Experimental results

| composition | static permittivity, experimental |
|---|---|
| TiO2 (film, crystalline anodic oxide film) | 90 |